Another example is Cs2BiAgBr6, with a band gap of about 2.19 eV.

The valence and conduction bands of Pb4SeBr6 are separated by about 1.6 eV.